Values from experiment

Measurements on Fe0.512Ni0.488 ({100}<100> textured) yield a Curie temperature of 773 K.

Measurements on La0.7Sr0.3Mn0.05Co0.95O3 yield a Curie temperature of 190 K.